By experiment, one obtains for BaNi2As2 (triclinic) a superconducting temperature of 0.7 K. By experiment, one obtains for YBa2(Cu0.91Fe0.09)3O7.1 (at 5 Oe) a superconducting temperature of 70 K. Measurements on PdTe (B8_1) yield a superconducting temperature of 3.9 K. Measurements on Sn (tetragonal) yield a superconducting temperature of 3.7 K. Measurements on Zn (hexagonal) yield a superconducting temperature of 0.85 K. By experiment, one obtains for Tl0.5Pb0.5Sr2Ca2Cu3O9 (tetragonal, approximate) a superconducting temperature of 120 K. By experiment, one obtains for (TaNb)67(HfZrTi)22 (bcc, arc melted, nominal composition) a superconducting temperature of 7.7 K. By experiment, one obtains for SnMo6S8 (R-3, Chevrel phase) a superconducting temperature of 12 K.